Values from experiment

When Nb0.8Co0.92Ni0.08Sb (half-Heusler, lattice part, 1123 K) is measured, the thermal conductivity is 1.7 W/(m K).
Researchers measured C (diamond, 400 K) and found that its thermal conductivity is 1540 W/(m K).
When Al2O3 (ceramic, 99.7% purity, 0.2% porosity) is measured, the thermal conductivity is 37.7 W/(m K).
When Al2O3 (sapphire, synthetic, 100 K) is measured, the thermal conductivity is 450 W/(m K).
Researchers measured Cu0.58Ni0.42 (291 K) and found that its thermal conductivity is 22.6 W/(m K).
When SiO2 (amorphous, fused silica, 298 K) is measured, the thermal conductivity is 1.38 W/(m K).
Researchers measured AlN (hexagonal, 250 K) and found that its thermal conductivity is 500 W/(m K).
Researchers measured MgO (periclase, 1273 K) and found that its thermal conductivity is 6.4 W/(m K).
Researchers measured W2B5 (approximate, 293 K) and found that its thermal conductivity is 52 W/(m K).
When AgBr (cubic, 300 K) is measured, the thermal conductivity is 0.93 W/(m K).
When Cu (polycrystal, wrought, commercial-purity C11000) is measured, the thermal conductivity is 380 W/(m K).
Researchers measured CrN (973 K) and found that its thermal conductivity is 4.78 W/(m K).
When Al (77 K) is measured, the thermal conductivity is 440 W/(m K).
Researchers measured Cu (film, electrodeposited) and found that its thermal conductivity is 406 W/(m K).
When TbB6 (293 K) is measured, the thermal conductivity is 20.1 W/(m K).
Researchers measured Cu4.0Mo6S8 (Chevrel phase, total, 950 K) and found that its thermal conductivity is 2 W/(m K).